Values from experiment

[experimental] Rb2Fe(SO4)2(H2O)6 (monoclinic, least principal value): refractive index = 1.5
[experimental] Si3N4 (film, approximate): refractive index = 2
[experimental] BaTiO3 (amorphous, film, quasi-amorphous polar film under compressive stress, along out of plane): refractive index = 1.8
[experimental] GaSb (at 10600 nm): refractive index = 3.8